## (CrCl)LaNb2O7
Experimental results
Néel temperature: 52 K

## Mn2As
Experimental results
Néel temperature: 573 K

## KMn0.66Ni0.34F3
Experimental results
Néel temperature: 134 K

## FePS3
Experimental results
Néel temperature: 120 K

## MnO (approximate value)
Experimental results
Néel temperature: 120 K

## PrOs4As12 (Im-3, filled skutterudite, approximate, zero field)
Experimental results
Néel temperature: 2.3 K

## FeO(OH) (powder, goethite (α), particle size 6000 A)
Experimental results
Néel temperature: 395 K

## MnF2
Experimental results
Néel temperature: 67.32 K

## MnS2 (Pa-3, hauerite, pyrite type, first-order transition)
Experimental results
Néel temperature: 48.2 K

## FeS (F-43m, zincblende, becomes orthorhombic below TN)
Experimental results
Néel temperature: 238 K

## Cr99.273Fe0.727 (0.78 wt% Fe)
Experimental results
Néel temperature: 296 K

## NpC (becomes ferromagnetic below 220 K)
Experimental results
Néel temperature: 320 K

## KCr3(SO4)2(OH)6 (jarosite)
Experimental results
Néel temperature: 1.5 K

## EuTiO3
Experimental results
Néel temperature: 5.3 K

## CrF2 (monoclinic, rutile-related)
Experimental results
Néel temperature: 53 K

## TmMn6Sn6
Experimental results
Néel temperature: 347 K

## FeO (NaCl type, rhombohedrally distorted)
Experimental results
Néel temperature: 198 K

## Sr2NiWO6
Experimental results
Néel temperature: 53 K

## DyCu4Al (P6/mmm, CaCu5 type)
Experimental results
Néel temperature: 20 K

## EuTe (Fm-3m, NaCl type)
Experimental results
Néel temperature: 9.64 K

## FeO
Experimental results
Néel temperature: 188 K

## NiBr2(H2O)2 (upper of two transitions; second at 5.79 K)
Experimental results
Néel temperature: 6.23 K

## YbMn2Si2
Experimental results
Néel temperature: 513 K

## MnSO4(H2O)
Experimental results
Néel temperature: 15.8 K